The band gap is 1.86 eV for Cu3ScS3 and 5.18 eV for La(OH)SO4.